Reported measurements

[measured] Nb (Im-3m, bcc): elastic constant C11 = 245 GPa
[measured] SiO2 (quartz, at 1 bar, treated as hexagonal with C14 neglected): elastic constant C11 = 87.8 GPa
[measured] FeS2 (cubic): elastic constant C11 = 361 GPa
[measured] Fe (Im-3m, bcc, extrapolated to 0 K, 0 K): elastic constant C11 = 242 GPa
[measured] NaClO3: elastic constant C11 = 49 GPa
[measured] BaF2 (cubic, adiabatic, 298 K): elastic constant C11 = 89.5 GPa
[measured] Cs (Im-3m, bcc, 298 K): elastic constant C11 = 2.5 GPa
[measured] AgCl (160 K): elastic constant C11 = 67.55 GPa